[experimental] CdTe (highest value, zone-refined, 20 K): electron mobility = 140000 cm²/(V s)
[experimental] InN (film, 3.9e+18 carriers per cm³, MOVPE on GaN nucleation layer on sapphire): electron mobility = 939 cm²/(V s)
[experimental] C (diamond, intrinsic): electron mobility = 1945 cm²/(V s)
[experimental] AlP (cubic, 300 K): electron mobility = 80 cm²/(V s)
[experimental] Si (film, (111) film over 4 um thick on (0001) sapphire): electron mobility = 300 cm²/(V s)
[experimental] AlN (P63mc, film, 7.3e+14 carriers per cm³, wurtzite, n-type, Si-doped epitaxial layer): electron mobility = 426 cm²/(V s)
[experimental] GaAs (film, LPE epitaxial layer, highest value, 77 K): electron mobility = 195000 cm²/(V s)
[experimental] ZnO (film, 7.5e+15 carriers per cm³, nominally undoped, four-step PLD on c-sapphire, in the basal plane, Hall, 300 K): electron mobility = 101 cm²/(V s)
[experimental] Ga0.2Al0.8As (film, MBE, Si-doped 1e18 cm-3, approximate value, Hall, 298 K): electron mobility = 15 cm²/(V s)
[experimental] In2O3 (film, Mo-doped, resistivity 4e-4 ohm cm): electron mobility = 149 cm²/(V s)
[experimental] Ga0.47In0.53As (n = 1.5e16 cm-3 at 300 K, Hall, 77 K): electron mobility = 26500 cm²/(V s)
[experimental] InSb (film, 3.6 um epitaxial film, 300 K): electron mobility = 56000 cm²/(V s)
[experimental] CdTe (highest experimental value, Hall, 77 K): electron mobility = 15000 cm²/(V s)
[experimental] GaAs (film, 4.5e+14 carriers per cm³, n-type, N-doped epitaxial layer, NH3 added in growth): electron mobility = 6300 cm²/(V s)
[experimental] SiC (P63mc, 6H, n-type, donor concentration 1e16 cm-3, Hall, 298 K): electron mobility = 400 cm²/(V s)
[experimental] GaAs (film, 2e+15 carriers per cm³, undoped n-type vapour-grown epitaxial layer; carrier density at 300 K, Hall, 77 K): electron mobility = 48000 cm²/(V s)